KMg3AlSi3O10(OH)2 (phlogopite, ordered, 298.15 K) by measurement -> standard entropy 315.9 J/(mol K)